Values from experiment

Experiments find that Ag0.953In0.047 (for In) has a diffusion prefactor D0 of 0.453 cm²/s. Experiments find that Tl2Se (polycrystal, for Tl, 423 to 573 K) has a diffusion prefactor D0 of 0.0012 cm²/s. Experiments find that Mg1.72Fe0.28SiO4 (olivine, Fe-Mg interdiffusion, extrinsic, for Mg, 1250 to 1570 K) has a diffusion prefactor D0 of 5.38e-05 cm²/s. Experiment gives Pu (γ, for Pu, 484 to 564 K) a diffusion prefactor D0 of 0.38 cm²/s. Experiments find that FeS (P63/mmc, NiAs type, for Fe, along c, 623 to 970 K) has a diffusion prefactor D0 of 0.0025 cm²/s. Experiment gives GaAs (for Fe, 1123 to 1423 K) a diffusion prefactor D0 of 0.042 cm²/s. Experiment gives Th (polycrystal, α, for Th) a diffusion prefactor D0 of 395 cm²/s. Experiments find that Ge (acceptor dopant, for Ga) has a diffusion prefactor D0 of 40 cm²/s. Experiment gives Fe (γ (austenite), for C) a diffusion prefactor D0 of 0.21 cm²/s. Experiment gives Pt (polycrystal, high-energy term of two-exponential fit, for Pt, 773 to 1998 K) a diffusion prefactor D0 of 88.6 cm²/s. Experiment gives Fe (polycrystal, γ, for C, 1173 to 1333 K) a diffusion prefactor D0 of 0.1 cm²/s. Experiments find that InP (F-43m, zincblende, for Cu) has a diffusion prefactor D0 of 0.0038 cm²/s. Experiments find that Cu0.696Zn0.304 (for Cu, 873 to 1173 K) has a diffusion prefactor D0 of 0.34 cm²/s. Experiment gives Si (intrinsic, for Al) a diffusion prefactor D0 of 1350 cm²/s. Experiments find that Fe (Im-3m, bcc, paired with paramagnetic Q 246.2 kJ/mol, for W) has a diffusion prefactor D0 of 2 cm²/s. Experiment gives Zr0.9897Nb0.0103 (for Nb, 1173 to 1473 K) a diffusion prefactor D0 of 5.07e-05 cm²/s. Experiments find that Al (fcc, for Al) has a diffusion prefactor D0 of 0.035 cm²/s. Experiment gives Fe0.8Ni0.2 (polycrystal, for Fe) a diffusion prefactor D0 of 18 cm²/s. Experiment gives Au0.65Ag0.13Cu0.221 (ternary partial chemical diffusion coefficient D_AgAg, Au as dependent component, for Ag, 773 to 1043 K) a diffusion prefactor D0 of 0.39 cm²/s. Experiment gives Si0.75Ge0.25 (for Si, 1143 to 1498 K) a diffusion prefactor D0 of 2233 cm²/s. Experiments find that Si (for Au, 1273 to 1473 K) has a diffusion prefactor D0 of 5e-05 cm²/s. Experiments find that NiCr2O4 (spinel, for Cr) has a diffusion prefactor D0 of 0.75 cm²/s. Experiment gives Ni (polycrystal, for Pu, 1298 to 1398 K) a diffusion prefactor D0 of 0.64 cm²/s. Experiments find that U0.9Zr0.1 (γ, interdiffusion, for Zr, 1223 to 1348 K) has a diffusion prefactor D0 of 0.00095 cm²/s. Experiments find that Mg (P63/mmc, hcp (A3), for Mg, in the basal plane, 775 to 906 K) has a diffusion prefactor D0 of 1.75 cm²/s. Experiment gives Th (polycrystal, α, for Th, 963 to 1183 K) a diffusion prefactor D0 of 395 cm²/s. Experiments find that W (for Co, 1365 to 1533 K) has a diffusion prefactor D0 of 4.3 cm²/s. Experiment gives Li (polycrystal, for Cu, 324 to 393 K) a diffusion prefactor D0 of 0.47 cm²/s. Experiments find that Zn0.996Cu0.004 (for Zn, in the basal plane) has a diffusion prefactor D0 of 3.4 cm²/s. Experiment gives Zr (β, for N, 1193 to 1913 K) a diffusion prefactor D0 of 0.015 cm²/s. Experiment gives Sn (for Hg, along [001], 450 to 500 K) a diffusion prefactor D0 of 7.5 cm²/s. Experiments find that Cr0.26Fe0.74 (for Cr, 1223 to 1523 K) has a diffusion prefactor D0 of 0.155 cm²/s.